Experimental results

Experiment gives S (β, monoclinic, 0 K) a Debye temperature of 200 K.

Experiments find that Bi2Te3 has a Debye temperature of 165 K.

Experiments find that SiO2 (coesite, elastic, 298 K) has a Debye temperature of 675 K.

Experiments find that Mg (low-temperature limit, calorimetric, 0 K) has a Debye temperature of 395 K.

Experiments find that Ag (powder, diffraction, 286 K) has a Debye temperature of 197 K.

Experiments find that Mn (low-temperature limit, calorimetric) has a Debye temperature of 409 K.

Experiments find that Hg (solid, low-temperature limit, calorimetric, 0 K) has a Debye temperature of 72 K.

Experiments find that Ni (elastic) has a Debye temperature of 410 K.

Experiments find that Se (trigonal, low-temperature limit, calorimetric) has a Debye temperature of 160 K.

Experiment gives Au (fit of heat capacity over whole temperature range, calorimetric) a Debye temperature of 165 K.

Experiment gives C (Fd-3m, diamond, limit T to 0 K, calorimetric) a Debye temperature of 2250 K.

Experiment gives Ne (solid, fitted to heat capacity near half the Dulong-Petit value, calorimetric) a Debye temperature of 63 K.